Experimental results

compound, source, Debye temperature [K]
"Al (fit to heat capacity over a wide temperature range, pre-1926 data, calorimetric)", measured, 398
"As (mostly from very low temperature heat capacity, calorimetric)", measured, 282
"Ti2AlC (211 MAX phase, elastic)", measured, 732
"Al (from general Cv-T curve, calorimetric)", measured, 389
"Hg (solid, Debye fit near T/theta = 0.3, calorimetric)", measured, 100
InP, measured, 425
"NiSc2 (fcc, extrapolated to 0 K, calorimetric)", measured, 352
"Ir (from data near half the Debye temperature, calorimetric)", measured, 290
"La (α, value at 0 K, elastic)", measured, 154
"Kr (solid, Debye-Waller temperature, diffraction, 10 K)", measured, 64
"NaF (from low-temperature T^3 dependence, calorimetric)", measured, 492
"NaF (low-temperature limit, near 0 K, calorimetric)", measured, 492